Experimental results

As measured, Ti2O3 (R-3c, Fe2O3 type) is found to have a density of 4.6 g/cm³.

As measured, CaSiO3 (P-1, wollastonite-1A) is found to have a density of 2.9 g/cm³.

CsGa(SeO4)2(H2O)12 (alum, 298 K) was studied experimentally, and its density equals 2.342 g/cm³.

Ag (fcc, depends on mechanical history, 293 K) was studied experimentally, and its density equals 10.49 g/cm³.

BaSO4 (specific gravity 60/60 F, 289 K) was studied experimentally, and its density equals 4.499 g/cm³.

As measured, Pb3P2S8 (cubic) is found to have a density of 4.788 g/cm³.

As measured, Zn (from specific gravity) is found to have a density of 7.14 g/cm³.

NH4H2AsO4 (298 K) was studied experimentally, and its density equals 2.311 g/cm³.

Al3Ti (I4/mmm, D0_22) was studied experimentally, and its density equals 3.45 g/cm³.

As measured, P2O5 (M (rhombohedral), 195 K) is found to have a density of 2.331 g/cm³.

FeO (wüstite) was studied experimentally, and its density equals 5.7 g/cm³.

As measured, SrFeO3 (perovskite, from unit-cell volume) is found to have a density of 5.488 g/cm³.

As measured, NaClO3 (given as specific gravity) is found to have a density of 2.49 g/cm³.

LiNbO3 (congruent composition, 300 K) was studied experimentally, and its density equals 4.617 g/cm³.

As measured, NiCO3(Ni(OH)2)2 is found to have a density of 2.6 g/cm³.

As measured, NH4Ce(SO4)2(H2O)4 (298 K) is found to have a density of 2.53 g/cm³.

B14.7P0.3 (rhombohedral, boron carbide type) was studied experimentally, and its density equals 2.42 g/cm³.

As measured, Li2Sr2Al(PO4)3 (monoclinic, calculated from X-ray cell) is found to have a density of 3.531 g/cm³.

Tl5.6As15S25.3 (P21/c, imhofite, X-ray density) was studied experimentally, and its density equals 4.39 g/cm³.

Ca2Mg5Si8O22(OH)2 (tremolite, 298 K) was studied experimentally, and its density equals 3 g/cm³.

KFeAs2O7 (P-1, calculated from X-ray cell) was studied experimentally, and its density equals 3.799 g/cm³.

PbS (cubic, 298 K) was studied experimentally, and its density equals 7.6 g/cm³.

CdAl2S4 (Fd-3m, spinel, metastable high-pressure phase) was studied experimentally, and its density equals 3.65 g/cm³.

CuSO4(NH3)4(H2O) (given as specific gravity) was studied experimentally, and its density equals 1.81 g/cm³.